Reported measurements

Q: What work function has been measured for Fe2O3 (Richardson constant A = 1.16e-2 A/cm2/K2)?
A: 3.82 eV.

Q: What work function has been measured for Ag ((111) face)?
A: 4.81 eV.

Task: give the experimental result for Si ((111) face, (7x7) reconstructed surface, nearly independent of doping).
Answer: work function 4.6 eV

Task: give the experimental result for SrRuO3 (film, fully oxidised Ru4+ surface).
Answer: work function 4.95 eV

Q: What work function has been measured for Ge (film, deposited at 77 K, annealed at 293 K)?
A: 5.04 eV.

Task: give the experimental result for V (value at 0 K).
Answer: work function 4.1 eV

Task: give the experimental result for Rh (polycrystal).
Answer: work function 4.75 eV

Task: give the experimental result for Nb (thermionic emitter).
Answer: work function 4.01 eV

Q: What work function has been measured for W (filament)?
A: 4.54 eV.

Q: What work function has been measured for La2O3 (thermionic)?
A: 2.5 eV.

Q: What work function has been measured for Re (approximate)?
A: 4.97 eV.

Task: give the experimental result for C (graphene).
Answer: work function 4.48 eV

Q: What work function has been measured for Fe (approximate value)?
A: 4.7 eV.

Task: give the experimental result for Re (close-packed hexagonal, Richardson constant 0.52 MA/m2K2).
Answer: work function 4.8 eV

Task: give the experimental result for CeB6 (Richardson work function).
Answer: work function 2.93 eV

Task: give the experimental result for Rh (polycrystal).
Answer: work function 4.9 eV

Q: What work function has been measured for Mo (Im-3m, (001) face, bcc)?
A: 4.53 eV.

Task: give the experimental result for BaO (thermionic cathode material).
Answer: work function 1.25 eV

Q: What work function has been measured for W ((113) face)?
A: 4.46 eV.

Task: give the experimental result for W (polycrystal, clean ribbon in high vacuum).
Answer: work function 4.6 eV

Q: What work function has been measured for Ru ((001) face)?
A: 5.44 eV.

Q: What work function has been measured for Mo (thermionic, paired with emission constant A)?
A: 4.24 eV.

Q: What work function has been measured for RuO2 (film, uniformly oxidised, annealed above 600 C)?
A: 4.95 eV.

Task: give the experimental result for BaO.
Answer: work function 1.1 eV